| composition | unit cell, lab-measured |
|---|---|
| Pb2P2O7 (powder, high-temperature monoclinic, P21/n setting, 1023 K) | a = 12.852 Å, b = 7.076 Å, c = 7.096 Å |